Laboratory data

| composition | unit cell, measured |
|---|---|
| KNCS (orthorhombic cell) | a = 6.66 Å, b = 6.635 Å, c = 7.58 Å |
| PbSe | a = 6.12 Å |